## Fe (γ (fcc), approximate, antiferromagnetic state, for Fe)
Experimental results
hyperfine field: 24 kOe

## Co (cubic, 197Au impurity in host, for Au)
Experimental results
hyperfine field: 980 kOe

## YFe2 (Fd-3m, polycrystal, MgCu2 type, Fe site 1, easy direction [111], for Fe, 80 K)
Experimental results
hyperfine field: 221 kOe

## Nd2Fe17N2.6 (18h site, 12-fold magnetic subgroup, for Fe, 85 K)
Experimental results
hyperfine field: 328 kOe